Laboratory data

composition	cohesive energy (measured) [kJ/mol]
Tl (heat of atomisation)	182.2
Cu (heat of atomisation)	340
Pu (heat of sublimation)	351
Yb (standard enthalpy of atomization)	152
Rh (standard enthalpy of atomisation)	577
Pt	565.7
Os (standard enthalpy of atomisation)	782
Be (standard atomisation enthalpy)	321